Experimental results

compound	refractive index (measured)
TiO2 (at 589 nm, rutile, greatest principal value)	2.9
LiNbO3 (at 1064 nm, doped 0.34 at% Nd, 2.56 mol% MgO, along c)	2.1
CdS (at 589 nm, greenockite, in the basal plane)	2.5
Ca(UO2)2(PO4)2(H2O)8 (at 589 nm, autunite, natural mineral, water content may vary, middle principal value)	1.6